Experiments find that Na2W2O7 has a melting point of 730 °C.
Experiments find that KI has a melting point of 683 °C.
Experiment gives U3Si2 (P4/mbm, tetragonal, congruent) a melting point of 1660 °C.
Experiments find that Ba2.67La0.33Sn0.67Bi2.33Se8 (orthorhombic) has a melting point of 857 °C.
Experiments find that Ta (bcc) has a melting point of 3010 °C.
Experiments find that Pd17Se15 (cubic, Rh17S15 type, incongruent, peritectic) has a melting point of 680 °C.
Experiments find that VF5 has a melting point of 20 °C.
Experiments find that Ca3(AsO4)2 (melts with decomposition) has a melting point of 1500 °C.
Experiments find that NaClO(H2O)5 has a melting point of 27 °C.
Experiment gives V3B2 (tetragonal) a melting point of 2070 °C.
Experiment gives CoI2 (α, in vacuum) a melting point of 515 °C.
Experiments find that Ba(Mg0.3333Ta0.6667)O3 (perovskite, approximate) has a melting point of 3000 °C.
Experiment gives CsCu2Cl3 a melting point of 274 °C.
Experiment gives BiBO3 (congruent) a melting point of 685 °C.
Experiments find that Al2O3 (R-3c, corundum, ruby, lightly Cr-doped) has a melting point of 2050 °C.
Experiments find that Pb3Bi0.1Nb2O8.15 (congruent) has a melting point of 1260 °C.
Experiment gives Ti4Pb (P63/mmc, D0_19, incongruent (peritectic)) a melting point of 1300 °C.
Experiment gives Bi6B10O24 (congruent) a melting point of 722 °C.
Experiments find that Fe0.95O (wüstite) has a melting point of 1380 °C.
Experiments find that ZrO2 (neutral atmosphere) has a melting point of 2690 °C.
Experiment gives Cr(NO3)3(H2O)9 a melting point of 60 °C.
Experiments find that LiNO2 has a melting point of 222 °C.
Experiments find that Ag2S (argentite) has a melting point of 825 °C.
Experiment gives Ce2(MoO4)3 (tetragonal) a melting point of 973 °C.
Experiment gives NbF5 (monoclinic) a melting point of 76 °C.
Experiment gives Cs2LiYCl6 (Ce-doped) a melting point of 640 °C.
Experiment gives H2O (hexagonal) a melting point of 0 °C.
Experiment gives Ca2Fe2O5 (incongruent, dissociates on melting) a melting point of 1440 °C.
Experiment gives Cs2UCl6 (α) a melting point of 665 °C.
Experiments find that MgCl2(H2O)6 has a melting point of 116 °C.
Experiment gives Zr(BH4)4 a melting point of 29 °C.
Experiment gives UO2 a melting point of 2830 °C.